Experimental results

[lab-measured] MgO (periclase): density = 3.59 g/cm³
[lab-measured] Cr (pure, 301 K): density = 7.2 g/cm³
[lab-measured] Cu2FeSnS4 (I-42m, stannite, from X-ray cell): density = 4.47 g/cm³
[lab-measured] ZnGa2Se4 (tetragonal, calculated from X-ray cell): density = 5.215 g/cm³
[lab-measured] BeAl2O4 (Pnma, chrysoberyl, X-ray density from cell): density = 3.69 g/cm³
[lab-measured] Na2Mg(SO4)2(H2O)5 (konyaite): density = 2.09 g/cm³
[lab-measured] FeAsS (arsenopyrite): density = 6 g/cm³
[lab-measured] U0.823Zr0.177Al2 (Fd-3m, MgCu2 type (C15)): density = 7.7 g/cm³
[lab-measured] Ag3SbS3 (pyrargyrite, specific gravity): density = 5.85 g/cm³
[lab-measured] Cs2CO3: density = 4.11 g/cm³
[lab-measured] H3BO3 (triclinic, 298 K): density = 1.5 g/cm³
[lab-measured] Sr3TaGa3Si2O14 (P321, langasite type, 298 K): density = 5.12 g/cm³
[lab-measured] ZrBe13 (face-centered cubic): density = 2.72 g/cm³
[lab-measured] FeO(OH) (akaganeite, printed as specific gravity): density = 3.56 g/cm³
[lab-measured] BeAl2O4 (alexandrite (chrysoberyl), Cr-containing gem): density = 3.72 g/cm³
[lab-measured] Cr (290 K): density = 7.188 g/cm³